Experiments find that K2CO3 (298 K) has a standard entropy of 155.6 J/(mol K).